Values from experiment

formula	core-level binding energy (measured) [eV]
BiFe0.99Zn0.01O3 (R3c, film, distorted perovskite R3c, 2p3/2, fitted Fe2+ component, annealed in air, for Fe)	709.38
Mn2O3 (α, Mn 2p3/2, for Mn)	641.9